Values from experiment

Mg4.7Fe2.3Si8O22(OH)2 (C2/m, cummingtonite, from X-ray cell) was studied experimentally, and its density equals 3.142 g/cm³.
Zr (at STP) was studied experimentally, and its density equals 6.506 g/cm³.
K2GeTe4 (monoclinic, X-ray density from lattice parameters) was studied experimentally, and its density equals 4.19 g/cm³.
Si (diamond-type) was studied experimentally, and its density equals 2.33 g/cm³.
As measured, Ir (initial density of shock-compression samples) is found to have a density of 22.48 g/cm³.
LiNbO3 (Li-deficient) was studied experimentally, and its density equals 4.7 g/cm³.
As measured, CuCo2S4 (carrollite) is found to have a density of 4.84 g/cm³.
As measured, CuS (covellite, specific gravity of mineral) is found to have a density of 4.68 g/cm³.
CaMoO4 (tetragonal, 298 K) was studied experimentally, and its density equals 4.35 g/cm³.
VC0.87 (Fm-3m, B1) was studied experimentally, and its density equals 5.65 g/cm³.
As measured, Se (amorphous, 293 K) is found to have a density of 4.26 g/cm³.
As measured, TiC (Fm-3m, NaCl type) is found to have a density of 4.915 g/cm³.